Laboratory data

- NH4NO3 (solid, helium light, middle principal value): refractive index (measured) 1.611
- CsI (at 420 nm, Na-doped scintillator): refractive index (measured) 1.84
- ZnSe (film, at 550 nm): refractive index (measured) 2.5
- KFe(SO4)2(H2O) (P21/m, at 589 nm, krausite, middle principal value): refractive index (measured) 1.65
- Si (film, at 2000 nm): refractive index (measured) 3.46
- KI (at 488 nm): refractive index (measured) 1.686
- KBr: refractive index (measured) 1.54
- AgBr (at 650 nm): refractive index (measured) 2.24
- TiS2 (at 589 nm, middle principal value): refractive index (measured) 3.79
- C (at 200 nm, graphite, in the basal plane, 298 K): refractive index (measured) 0.82868
- KHSi2O5 (at 589 nm, orthorhombic, greatest principal value): refractive index (measured) 1.53
- In2O3 (at 800 nm): refractive index (measured) 2.043